Values from experiment

Q: What birefringence has been measured for KAlSi3O8 (orthoclase, visible)?
A: 0.007.

Task: give the experimental result for MnSiO3 (at 589 nm, rhodonite).
Answer: birefringence 0.014